Ni (film, electroplated, as deposited) was studied experimentally, and its Young's modulus equals 210 GPa.